Values from experiment

compound	defect level below the conduction band (measured) [eV]
Si (level E92, fast-diffusing, for Hf)	0.17
Si (acceptor, probably interstitial, for Re)	0.07
Ge (substitutional double acceptor, -/2-, n-type, Arrhenius activation energy, for Ni)	0.303
CdF2 (donor, metastable shallow state, thermal ionization energy, for In)	0.1
GaN (Fe-induced level, for Fe)	0.5
GaAs (film, isolated V on Ga site, LPE-grown layer, for V)	0.14
InP (electron trap, n-type, LEC-grown, for O)	0.54
SiC (P63mc, 4H, donor, for Ti)	0.12
C (film, diamond, ground state of negatively charged Si-V, optical threshold, for silicon-vacancy complex)	2.1
Ge (Fd-3m, diamond, donor, for As)	0.013
Si (E centre, for As-vacancy complex)	0.47
Ge (acceptor, third gold level Au(3), for Au)	0.19
GaP (F-43m, donor, for S)	0.107
GaN (for N vacancy-Ga vacancy complex)	0.24
Si (double donor, singly ionized (+/2+), isolated substitutional, for Se)	0.59
Si (deeper of two levels, electron-irradiated n-type epilayer, annealed at 220 C, for divacancy)	0.45